Laboratory data

Experiment gives EuRu4Sb12 (Im-3, filled skutterudite) a Curie-Weiss temperature of 3 K.
Experiments find that (Gd0.667Ce0.333)4(La0.334Ba0.333Sr0.333)4Cu6O18.8 (annealed in N2 at 700 C, non-superconducting, oxygen content after annealing not determined) has a Curie-Weiss temperature of -5.9 K.
Experiment gives Fe3Si2O5(OH)4 (powder, greenalite, powder average) a Curie-Weiss temperature of 24 K.
Experiment gives NiRh2O4 (tetragonal) a Curie-Weiss temperature of -20 K.